- Al (298 K): linear thermal expansion coefficient (measured) 23 10⁻⁶/K
- La2O2S (P-3m1, hexagonal, along c): linear thermal expansion coefficient (measured) 6 10⁻⁶/K
- Tl (α, 498 K): linear thermal expansion coefficient (measured) 30 10⁻⁶/K
- GaAs (298 to 573 K): linear thermal expansion coefficient (measured) 5.9 10⁻⁶/K
- CaMg0.5AlSi1.5O6 (clinopyroxene, mean from room temperature, along b): linear thermal expansion coefficient (measured) 13 10⁻⁶/K
- Ti (P63/mmc, polycrystal, α (hcp), commercially pure grade 2, about 99.2% Ti, 293 K): linear thermal expansion coefficient (measured) 8.6 10⁻⁶/K
- MgB2 (approximate value, 298 K): linear thermal expansion coefficient (measured) 8.3 10⁻⁶/K
- MgCr2O4 (293 K): linear thermal expansion coefficient (measured) 6.2 10⁻⁶/K
- Th (α (fcc)): linear thermal expansion coefficient (measured) 12 10⁻⁶/K
- YB6: linear thermal expansion coefficient (measured) 6 10⁻⁶/K
- W (100 K): linear thermal expansion coefficient (measured) 2.8 10⁻⁶/K
- Ba2Ti9O20 (ceramic): linear thermal expansion coefficient (measured) 9.1 10⁻⁶/K